Reported measurements

Researchers measured YBa1.7Sr0.3Cu3O7 (ceramic, orthorhombic distorted perovskite, onset; oxygen content 7-y, y not determined; sintered in air) and found that its superconducting temperature is 91 K.
When CaC6 (graphite intercalation compound) is measured, the superconducting temperature is 12 K.
Researchers measured Nb0.8Sn0.2 (Pm-3n, A15) and found that its superconducting temperature is 7.2 K.
When TlBa2CaCu2O7 (1212, annealed in argon at 450-500 C, oxygen nonstoichiometric) is measured, the superconducting temperature is 65 K.
Researchers measured GdBa2Cu3O7 (ceramic, zero resistance, oxygen content given only as O(9-y)) and found that its superconducting temperature is 89 K.
When LiTi2O4 (Fd-3m, spinel, highest value among samples) is measured, the superconducting temperature is 14 K.
When CaPd2Bi2 (P4/nmm, CaBe2Ge2 type) is measured, the superconducting temperature is 2.6 K.
When Ir (Fm-3m, fcc) is measured, the superconducting temperature is 0.11 K.
Researchers measured SrPd2Sb2 (P4/nmm, polycrystal, CaBe2Ge2 type, low-temperature superconducting phase (LSP)) and found that its superconducting temperature is 1.4 K.
When LaFe4P12 (Im-3, filled skutterudite) is measured, the superconducting temperature is 4.1 K.
When W (amorphous, film, evaporated onto cooled substrate) is measured, the superconducting temperature is 3.5 K.
When TaC (stoichiometric TaC1.00) is measured, the superconducting temperature is 10 K.
Researchers measured La1.85Sr0.15Cu0.975Ni0.025O4 (ceramic) and found that its superconducting temperature is 22 K.
When Ti0.1675Zr0.1675Nb0.1675Ta0.1675V0.33 (Im-3m, film, bcc) is measured, the superconducting temperature is 4.4 K.
Researchers measured Cr0.7Ir0.3 and found that its superconducting temperature is 0.76 K.
When (Ni0.33Zr0.67)0.95Cu0.05 (amorphous) is measured, the superconducting temperature is 2.4 K.
When HgBa2Ca2Cu3O8 (nominal formula) is measured, the superconducting temperature is 135 K.
When NdRh4B4 is measured, the superconducting temperature is 5.4 K.
Researchers measured Al2Ge2U (Pm-3m, L1_2 (Cu3Au type)) and found that its superconducting temperature is 1.6 K.
When TlBa2CaCu2O7 (oxygen excess) is measured, the superconducting temperature is 103 K.
When Bi1.4Pb0.6Sr2CaCu2O7.931 (ceramic, monoclinic, onset, sintered in N2) is measured, the superconducting temperature is 83 K.
Researchers measured Si (film, B-doped, 4e21 B per cm3, laser-doped 40 nm layer) and found that its superconducting temperature is 0.47 K.
Researchers measured YMo6Se8 (upper end of transition, lower end 6.06 K) and found that its superconducting temperature is 6.4 K.
Researchers measured HfV2 and found that its superconducting temperature is 9.4 K.
When KOs2O6 (zero resistance) is measured, the superconducting temperature is 9.6 K.
When Pd7P3 (complex, low-temperature) is measured, the superconducting temperature is 0.7 K.
When H0.58YBa2Cu3O7 (onset; nominal O7) is measured, the superconducting temperature is 95 K.
Researchers measured Nb3In (annealed) and found that its superconducting temperature is 9.3 K.
When Nb3Ge (film, almost stoichiometric) is measured, the superconducting temperature is 22 K.
When KTl1.5C8 (stage 2 graphite intercalation compound) is measured, the superconducting temperature is 1.3 K.
When YBa2Cu3O7 (film, orthorhombic perovskite, zero resistance, mixed a- and c-axis oriented film on SrTiO3) is measured, the superconducting temperature is 90 K.
When SmFeAsO0.7F0.3 (P4/nmm, powder) is measured, the superconducting temperature is 30 K.